Laboratory data

Task: give the experimental result for Sr4OCl6.
Answer: melting point 990 °C

Q: What melting point has been measured for Te?
A: 448 °C.

Q: What melting point has been measured for Mg5Ga2?
A: 456 °C.

Q: What melting point has been measured for KCr(SO4)2(H2O)12 (chrome alum)?
A: 89 °C.

Task: give the experimental result for HClO4(H2O)2 (solid).
Answer: melting point -20.7 °C

Task: give the experimental result for PbIn6Te10 (congruent).
Answer: melting point 630 °C

Q: What melting point has been measured for Na2Ga2GeSe6 (orthorhombic, congruent)?
A: 571 °C.

Task: give the experimental result for NdBr3.
Answer: melting point 684 °C

Q: What melting point has been measured for Tl2Sn2Se3 (incongruent)?
A: 410 °C.

Task: give the experimental result for LaZn4.
Answer: melting point 871 °C

Task: give the experimental result for Ni2Si.
Answer: melting point 1255 °C

Task: give the experimental result for KCNS.
Answer: melting point 175 °C

Task: give the experimental result for Li4SnS4 (orthorhombic).
Answer: melting point 958 °C

Q: What melting point has been measured for AgTlSO4?
A: 502 °C.

Task: give the experimental result for In2Te3 (fcc).
Answer: melting point 671 °C

Task: give the experimental result for CrB2.
Answer: melting point 2150 °C

Q: What melting point has been measured for Hg2(NO3)2(H2O)2 (monoclinic)?
A: 70 °C.

Q: What melting point has been measured for Rh?
A: 1985 °C.

Q: What melting point has been measured for N2 (solid)?
A: -210.1 °C.

Task: give the experimental result for HgGa2S4 (reported as congruent).
Answer: melting point 880 °C

Q: What melting point has been measured for ZrC (Fm-3m, B1)?
A: 3400 °C.

Q: What melting point has been measured for Pt0.798Ir0.202 (20 wt% Ir)?
A: 1830 °C.

Task: give the experimental result for HgF2.
Answer: melting point 645 °C

Q: What melting point has been measured for Cs1.1Sn1.9Bi7.9Se14 (congruent)?
A: 669 °C.

Q: What melting point has been measured for Ba (Im-3m, bcc)?
A: 725 °C.

Task: give the experimental result for TaCl5 (monoclinic).
Answer: melting point 216.6 °C

Q: What melting point has been measured for K2Au2Ge2Se6 (monoclinic)?
A: 574 °C.

Task: give the experimental result for Zr (contains 2% Hf).
Answer: melting point 1845 °C

Task: give the experimental result for Co2U.
Answer: melting point 1170 °C

Task: give the experimental result for ZrMo2 (Fd-3m, C15 MgCu2 type, incongruent).
Answer: melting point 1880 °C

Task: give the experimental result for B2S3 (monoclinic).
Answer: melting point 563 °C

Task: give the experimental result for Ag3AsS3 (R3c, proustite, congruent, synthetic).
Answer: melting point 490 °C